By experiment, one obtains for SnO (for Sn, 298 K) a quadrupole splitting of 1.4 mm/s.
By experiment, one obtains for Al65Cu20Fe15 (Pm-3m, film, CsCl structure, effective value, sputtered and annealed at 420 C, for Fe, 298 K) a quadrupole splitting of 0.41 mm/s.
Measurements on EuScO3 (for Eu, 77.6 K) yield a quadrupole splitting of 9.3 mm/s.
By experiment, one obtains for Fe9(PO4)O8 (Fe(1) octahedral Fe(II), fit models I and II, for Fe, 292 K) a quadrupole splitting of 0.19 mm/s.
By experiment, one obtains for MnTe2 (for Te, 90 K) a quadrupole splitting of 7.7 mm/s.
By experiment, one obtains for FeTiO3 (powder, ilmenite, Fe2+; natural, about 8% Fe2O3 in solid solution, for Fe, 298 K) a quadrupole splitting of 0.72 mm/s.
By experiment, one obtains for Na3Fe(CN)5(NH3)(H2O) (for Fe, 298 K) a quadrupole splitting of 0.67 mm/s.
Measurements on ErRh4B4 (dilute 57Co/57Fe impurity, about 100 ppm, sample B, for Fe, 4 K) yield a quadrupole splitting of 0.49 mm/s.
Measurements on Nd2Fe11.96Si2.04B (8j2 site, for Fe, 85 K) yield a quadrupole splitting of 0.54 mm/s.
By experiment, one obtains for CuFeO2 (polycrystal, delafossite, for Fe, 298 K) a quadrupole splitting of 0.64 mm/s.
By experiment, one obtains for (XeF)(Sb2F11) (for Xe) a quadrupole splitting of 42 mm/s.
Measurements on Zr2Fe (Fd-3m, NiTi2 type, for Fe, 298 K) yield a quadrupole splitting of 0.24 mm/s.
Measurements on XeF4 (solid, 131Xe, for Xe, 4.2 K) yield a quadrupole splitting of 6 mm/s.
By experiment, one obtains for NaMg1.6Fe1.4Al6(BO3)3Si6O18(OH)4 (R3m, tourmaline (dravite-schorl), minor Fe3+ at Y site, 3.1% area, for Fe, 298 K) a quadrupole splitting of 0.27 mm/s.
Measurements on FeS2 (Pa-3, pyrite, natural sample, for Fe, 298 K) yield a quadrupole splitting of 0.6 mm/s.
Measurements on Gd2Fe14B (4c site, for Fe, 85 K) yield a quadrupole splitting of 0.46 mm/s.
Measurements on EuCrO3 (for Eu, 77.4 K) yield a quadrupole splitting of 6 mm/s.
Measurements on CsSn2F5 (for Sn, 80 K) yield a quadrupole splitting of 2.1 mm/s.
Measurements on Ca0.2Fe1.8Si2O6 (pyroxene, Fe2+ at M2, synthetic, for Fe, 298 K) yield a quadrupole splitting of 1.9 mm/s.
By experiment, one obtains for Na2SnS2Se (for Sn, 77 K) a quadrupole splitting of 1.2 mm/s.
By experiment, one obtains for FeSi2 (β (orthorhombic), second of two Fe sites (isomer shift 0.157 mm/s), for Fe, 298 K) a quadrupole splitting of 0.43 mm/s.
By experiment, one obtains for FeGa2O4 (Fd-3m, spinel, inner doublet; grey-green, 24 h in vacuum at 1000 °C, for Fe, 300 K) a quadrupole splitting of 1.2 mm/s.
By experiment, one obtains for Fe2SiO4 (fayalite, paramagnetic; one of two Fe2+ sites, M1 or M2 not identified, for Fe, 1000 K) a quadrupole splitting of 1.6 mm/s.
By experiment, one obtains for FeS2 (Pa-3, pyrite, natural pyrite in sediment, for Fe, 298 K) a quadrupole splitting of 0.58 mm/s.
By experiment, one obtains for Eu1.85Sr0.15Cu0.99Fe0.01O4 (polycrystal, T', E site (fourfold), for Fe, 295 K) a quadrupole splitting of 1.7 mm/s.
By experiment, one obtains for Al3Mg1.9Fe0.2AlSi5O18 (cordierite, octahedral Fe2+, for Fe, 298 K) a quadrupole splitting of 2.3 mm/s.
Measurements on Ca2AlFeO5 (powder, brownmillerite, site 2 (smaller field), magnetically split, for Fe, 77 K) yield a quadrupole splitting of 0.74 mm/s.
By experiment, one obtains for Fe3O4 (powder, magnetite, spinel, A site, magnetic sextet, prepared from ferrous chloride, for Fe) a quadrupole splitting of 0.01 mm/s.
Measurements on Rb2FeF4 (for Fe, 298 K) yield a quadrupole splitting of 2 mm/s.
By experiment, one obtains for FeTiO3 (R-3, ilmenite, for Fe, 300 K) a quadrupole splitting of 0.7 mm/s.
Measurements on Cu0.5Co0.5Fe2O4 (Fd-3m, powder, spinel, B site, magnetic sextet, for Fe, 298 K) yield a quadrupole splitting of 0.061 mm/s.
Measurements on SrFe6Cr6O19 (2b site, paramagnetic, for Fe, 489 K) yield a quadrupole splitting of 2.1 mm/s.